Values from experiment

When ZnO is measured, the refractive index is 2.1. When Ni2Si (film, at 12398 nm, polycrystalline film) is measured, the refractive index is 7.853. Researchers measured KLiMn2Si4O12 (C2/m, at 589 nm, norrishite 1M, greatest principal value) and found that its refractive index is 1.785. Researchers measured Sb2O4 (Pna21, at 589 nm, greatest principal value) and found that its refractive index is 2.04. Researchers measured NiSO4(H2O)7 (at 589 nm, morenosite, greatest principal value) and found that its refractive index is 1.49. Researchers measured KThF5 (at 589 nm, middle principal value) and found that its refractive index is 1.475. When C (Fd-3m, at 226.5 nm, diamond, natural type IIa) is measured, the refractive index is 2.7151. When (NH4)2UO2(NO3)4(H2O)2 (at 589 nm, greatest principal value) is measured, the refractive index is 1.626. Researchers measured NaCl (Ag-activated) and found that its refractive index is 1.54. Researchers measured Na2Ca(SO4)2 (C2/c, at 589 nm, glauberite, least principal value) and found that its refractive index is 1.515. When ZnCe(NO3)6(H2O)8 (at 589 nm, greatest principal value) is measured, the refractive index is 1.603. Researchers measured K2Zn(SO4)2(H2O)6 (at 656 nm, least principal value) and found that its refractive index is 1.4749. When Ge (at 1878 nm, at the band-gap wavelength, 300 K) is measured, the refractive index is 4.2. Researchers measured Ca(N3)2(N2H4)2 (at 589 nm, middle principal value) and found that its refractive index is 1.61. When MnO (Fm-3m, at 589 nm, manganosite) is measured, the refractive index is 2.16. Researchers measured Si (at 5000 nm) and found that its refractive index is 3.426. When CaMg(B3O3(OH)5)2(H2O)6 (C2/c, at 589 nm, inderborite, least principal value) is measured, the refractive index is 1.483. When CsI (at 1000 nm, cubic) is measured, the refractive index is 1.7576. Researchers measured ZnS (at 1000 nm) and found that its refractive index is 2.32. Researchers measured ZnS (at 360 nm, uniaxial crystal, along c) and found that its refractive index is 2.709. Researchers measured CdS (at 633 nm, hexagonal 6mm, along c) and found that its refractive index is 2.477. When Ni(NH3)4(NO2)2 (greatest principal value) is measured, the refractive index is 1.66. Researchers measured Pb3(UO2)6H2(PO4)4O4(H2O)12 (Cmcm, at 589 nm, dewindtite, greatest principal value) and found that its refractive index is 1.74. When Ca5(PO4)3(OH) (at 589 nm, apatite, in the basal plane) is measured, the refractive index is 1.651.